Experimental results

compound, source, shear modulus [GPa]
"Th0.977Ca0.023O1.977 (ceramic, ThO2 + 0.5 wt% CaO, sintered, 298 K)", measured, 93
Fe, measured, 83.9
"Ag (maximum over directions, along [100])", measured, 43.64
CaF2 (polycrystal), measured, 42
"SiO2 (P3221, α-quartz)", measured, 44
Pr, measured, 13.5
"Pr (polycrystal, 298 K)", measured, 15
Al2O3 (ceramic), measured, 148
"BaSnO3 (Pm-3m, ceramic, cubic perovskite)", measured, 99.9
Be (hexagonal close-packed), measured, 143
TiC (isotropic average), measured, 188
Mg (polycrystal), measured, 19
U, measured, 70.61
"Ca0.07Ba0.23Co3.95Ni0.05Sb12 (Im-3, polycrystal, skutterudite, 96% dense, 298 K)", measured, 55
Cu (298 K), measured, 46.8
"FeBO3 (trigonal, Hill average of single-crystal stiffnesses, 298 K)", measured, 115.1
Mg (in the basal plane), measured, 16.77
Te0.14Se0.86 (amorphous), measured, 4.16
Cu (293 K), measured, 43.1
"SiC (sample density 3.128 g/cm3, 298 K)", measured, 168.3
"Al (Fm-3m, fcc, commercial purity, 99.5%)", measured, 26.25
"CaCO3 (calcite, average over crystal directions, 298 K)", measured, 32
Mn (298 K), measured, 76.52
"PbSe (Fm-3m, rock salt)", measured, 25.3